Values from experiment

Experiment gives H2 (solid, normal hydrogen, at triple point, 13.957 K) a density of 86.71 kg/m³.

Experiment gives Ni0.78Fe0.22 (approximate composition, typical value) a density of 8590 kg/m³.

Experiments find that Fe2O3 has a density of 5240 kg/m³.

Experiment gives Sn (β (white), 293 K) a density of 7290 kg/m³.